CsF was studied experimentally, and its unit cell equals a = 6.008 Å.

WNi (δ, orthorhombic MoNi-type) was studied experimentally, and its unit cell equals a = 7.76 Å, b = 12.48 Å, c = 7.1 Å.

As measured, SnSb2Te4 (trigonal) is found to have a unit cell of a = 4.296 Å, c = 41.546 Å.

As measured, TaN0.96 (Fm-3m, polycrystal, B1, shock synthesized, approximate stoichiometry) is found to have a unit cell of a = 4.33 Å.